Experimental results

## Ge40Sb10Te50 (bulk sample)
Lab-measured results
thermal conductivity: 1.1 W/(m K)

## Al2O3 (single crystal or low-porosity sintered, 1273 K)
Lab-measured results
thermal conductivity: 6.28 W/(m K)

## Al6Si2O13 (mullite, 473 K)
Lab-measured results
thermal conductivity: 4.67 W/(m K)

## B4C (ceramic, 10B-enriched, 96% dense, 1460 K)
Lab-measured results
thermal conductivity: 11 W/(m K)

## TiO2 (P42/mnm, ceramic, rutile, 298 K)
Lab-measured results
thermal conductivity: 5.02 W/(m K)

## TiO2 (ceramic, 373 K)
Lab-measured results
thermal conductivity: 9.2 W/(m K)

## Si (673 K)
Lab-measured results
thermal conductivity: 54 W/(m K)

## Al2O3 (film, thin film coating)
Lab-measured results
thermal conductivity: 0.72 W/(m K)

## Pt (annealed, commercial purity)
Lab-measured results
thermal conductivity: 69.1 W/(m K)

## K (Im-3m, bcc, 294 K)
Lab-measured results
thermal conductivity: 96.2 W/(m K)

## KMg3(AlSi3O10)(OH)2 (phlogopite, perpendicular to cleavage, along c)
Lab-measured results
thermal conductivity: 0.6694 W/(m K)

## Al2O3 (R-3c, ceramic, α (corundum), high-density, 99.99 wt% purity, 298 K)
Lab-measured results
thermal conductivity: 38.9 W/(m K)

## CaO (ceramic, sintered, 5-10% porosity, 1273 K)
Lab-measured results
thermal conductivity: 7.11 W/(m K)

## TiO2 (ceramic, corrected to zero porosity, 873 K)
Lab-measured results
thermal conductivity: 3.617 W/(m K)

## Zr (100 K)
Lab-measured results
thermal conductivity: 34 W/(m K)

## La0.9Sr0.1Ga0.8Mg0.2O2.85 (298 K)
Lab-measured results
thermal conductivity: 2.08 W/(m K)